Reported measurements

## LiNbO3 (at 1058 nm, d22, stoichiometric (Li/Nb = 1.000))
Measured results
second-harmonic coefficient: 2.46 pm/V